Values from experiment

As measured, SrMg2Ga2N4 (tetragonal, calculated from X-ray cell, 173 K) is found to have a density of 4.77 g/cm³.